{"formula": "Pu (powder, α, enriched to 99.9% 242Pu, 220 K)", "source": "measured", "monoclinic angle β [°]": 102}